Measured properties

Si3N4 (film) | experimental | refractive index 2.1
Si | experimental | refractive index 3.41
Ge (at 2480 nm) | experimental | refractive index 4.06
NaNO2 (at 1014 nm, greatest principal value) | experimental | refractive index 1.631
Pb2Cl2CO3 (at 589 nm, phosgenite, in the basal plane) | experimental | refractive index 2.114
Er3Al5O12 (at 589 nm) | experimental | refractive index 1.8522
Cs2Fe(SO4)2(H2O)6 (at 589 nm, monoclinic, least principal value) | experimental | refractive index 1.5
AlF3 (amorphous, film, at 193 nm) | experimental | refractive index 1.384
CaSO4(H2O)2 (C2/c, at 589 nm, gypsum, coarse-grained natural sample, least principal value) | experimental | refractive index 1.519
Mg(OH)2 (at 589 nm, brucite) | experimental | refractive index 1.559
MgO (at 4000 nm) | experimental | refractive index 1.67
Al2O3 (R-3c, at 589 nm, corundum, synthetic, in the basal plane) | experimental | refractive index 1.77